## MoSi2 (film, lowest reported)
Experimental results
resistivity: 40 μΩ cm